Laboratory data

MoO2 (monoclinic) | measured | formation enthalpy -589 kJ/mol
MgCrO4 (298 K) | measured | formation enthalpy -1340 kJ/mol
Ca2SiO4 (Pnma, olivine, 298.15 K) | measured | formation enthalpy -2320 kJ/mol
InCl (cubic, 298 K) | measured | formation enthalpy -186 kJ/mol
CaC2 (298 K) | measured | formation enthalpy -60 kJ/mol
Co(OH)2 (pink, 298.15 K) | measured | formation enthalpy -540 kJ/mol
As2O3 (claudetite, 298.15 K) | measured | formation enthalpy -664 kJ/mol
CsI | measured | formation enthalpy -342 kJ/mol